Reported measurements

Si (Fd-3m, diamond) by measurement -> Knoop hardness 1100 kgf/mm²
CaF2 (Irtran 3) by measurement -> Knoop hardness 200 kgf/mm²
Cu (Fm-3m) by measurement -> Knoop hardness 48 kgf/mm²
Nb (Im-3m, (110) face, bcc, along [001]) by measurement -> Knoop hardness 81 kgf/mm²
Al2O3 (R-3c, trigonal) by measurement -> Knoop hardness 2000 kgf/mm²
Al2O3 (R-3c, corundum, on face parallel to c axis) by measurement -> Knoop hardness 2200 kgf/mm²
TiN (film, 4 um arc coating on hardmetal, 50 gf load, 298 K) by measurement -> Knoop hardness 3300 kgf/mm²
MnO (Fm-3m, (110) face, rocksalt, along [1-10]) by measurement -> Knoop hardness 287 kgf/mm²
Ge10As20Te70 (amorphous) by measurement -> Knoop hardness 111 kgf/mm²
SrF2 (cubic, 100 g load) by measurement -> Knoop hardness 150 kgf/mm²
B4C (ceramic, 1000 g load) by measurement -> Knoop hardness 3000 kgf/mm²
USi3 (100 g load) by measurement -> Knoop hardness 445 kgf/mm²
Y2O3 (polycrystal, cubic) by measurement -> Knoop hardness 650 kgf/mm²
CaSO4(H2O)2 (gypsum, average over a range of values) by measurement -> Knoop hardness 54 kgf/mm²
HfC (Fm-3m, NaCl type) by measurement -> Knoop hardness 1790 kgf/mm²
B4C (HK-0.1, load 0.1 kgf) by measurement -> Knoop hardness 3000 kgf/mm²
B4C (ceramic, hot pressed, 2 kg load) by measurement -> Knoop hardness 2069 kgf/mm²
TlBr0.42I0.58 (CsCl type) by measurement -> Knoop hardness 40 kgf/mm²
NbC0.87 (film, 50 g load) by measurement -> Knoop hardness 2300 kgf/mm²
CaF2 (fluorite, typical value) by measurement -> Knoop hardness 175 kgf/mm²
Al2SiO4F2 (topaz, load 500 g and over) by measurement -> Knoop hardness 1340 kgf/mm²
V (Im-3m, (110) face, bcc, along [001]) by measurement -> Knoop hardness 97 kgf/mm²
UO2.00 (500 g load) by measurement -> Knoop hardness 640 kgf/mm²
ZnS by measurement -> Knoop hardness 180 kgf/mm²
U (polycrystal, α, alpha-rolled, longitudinal specimen, 1000 g load) by measurement -> Knoop hardness 320 kgf/mm²
SiC (P63mc, (11-20) face, 6H, 100 g load, indenter parallel to c axis) by measurement -> Knoop hardness 2391 kgf/mm²
SiO2 (amorphous, fused silica) by measurement -> Knoop hardness 460 kgf/mm²
TiC by measurement -> Knoop hardness 2500 kgf/mm²
ZnS (300 K) by measurement -> Knoop hardness 178 kgf/mm²
TiB2 by measurement -> Knoop hardness 2600 kgf/mm²
Al2O3 (alpha, 100 g load, synthetic boule, random crystal orientation, 298 K) by measurement -> Knoop hardness 1950 kgf/mm²
MgAl2O4 (spinel, 100 g load) by measurement -> Knoop hardness 1140 kgf/mm²